By experiment, one obtains for InSb a heat of fusion of 47.76 kJ/mol.
Measurements on Na2WO4 yield a heat of fusion of 22.3 kJ/mol.